Experiment gives InP (F-43m, at 1064 nm, zincblende, r41, unclamped) a Pockels coefficient of -1.32 pm/V. Experiments find that CuCl (at 633 nm, zincblende, r41, unclamped) has a Pockels coefficient of 3.6 pm/V. Experiments find that ZnTe (at 690 nm, cubic (-43m), r41, unclamped) has a Pockels coefficient of 3.95 pm/V. Experiment gives RbH2PO4 (r63) a Pockels coefficient of 11 pm/V. Experiment gives LiNbO3 (r51) a Pockels coefficient of 32 pm/V. Experiment gives GaP a Pockels coefficient of 0.97 pm/V. Experiments find that CdTe (r41, unclamped, 298 K) has a Pockels coefficient of 6.8 pm/V. Experiments find that KH2AsO4 (r63) has a Pockels coefficient of 10.9 pm/V. Experiment gives ZnS (at 633 nm, cubic, r41, unclamped, melt grown) a Pockels coefficient of -1.9 pm/V. Experiments find that KH2PO4 (point group -42m, r41, unclamped) has a Pockels coefficient of 8.6 pm/V. Experiments find that LiNbO3 (R3c, at 633 nm, r31 (r13), unclamped, near-stoichiometric) has a Pockels coefficient of 10.4 pm/V. Experiment gives LiNbO3 (at 633 nm, r13, low frequency, unclamped) a Pockels coefficient of 9.6 pm/V. Experiments find that LiNbO3 (at 633 nm, r13, high frequency, clamped) has a Pockels coefficient of 8.6 pm/V. Experiments find that InP (at 1060 nm, r41) has a Pockels coefficient of 1.45 pm/V. Experiments find that Pb0.88La0.12(Zr0.4Ti0.6)0.97O3 (ceramic, effective linear coefficient r_c, poled) has a Pockels coefficient of 120 pm/V. Experiments find that KH2PO4 (at 633 nm, r63, low frequency 10 kHz, 293 K) has a Pockels coefficient of 10.3 pm/V. Experiment gives LiNbO3 (at 633 nm, trigonal 3m, r51, unclamped) a Pockels coefficient of 32.6 pm/V. Experiment gives Tl2Mn2(SO4)3 (r41, unclamped, at 453-642 nm) a Pockels coefficient of 2.1 pm/V. Experiments find that KH2PO4 (at 633 nm, paraelectric, r63, clamped, 298 K) has a Pockels coefficient of 8.8 pm/V. Experiment gives CsH2AsO4 (at 700 nm, r63, unclamped) a Pockels coefficient of 19.1 pm/V. Experiments find that ZnO (at 3390 nm, r33, clamped) has a Pockels coefficient of 1.9 pm/V. Experiments find that Sr0.6Ba0.4Nb2O6 (P4bm, tetragonal tungsten bronze, r33) has a Pockels coefficient of 235 pm/V. Experiment gives ZnO (P63mc, at 633 nm, zincite, r13, clamped) a Pockels coefficient of -1.4 pm/V. Experiment gives LiNbO3 (at 633 nm, r13, high frequency (clamped)) a Pockels coefficient of 8.6 pm/V.